Reported measurements

composition & method & unit cell \\
\hline
Ca5(Si3O8(OH))2 (clinotobermorite 9 Å, triclinic MDO2 polytype, C-centred triclinic cell) & experiment & a = 11.16 Å, b = 7.3 Å, c = 9.58 Å \\
Dy2Rh3Sn5 & experiment & a = 4.39 Å, b = 26.18 Å, c = 7.14 Å \\